What is the forbidden gap of UPdIn? It has none, as it is a metal.

LiInS2's forbidden gap is 3.57 eV.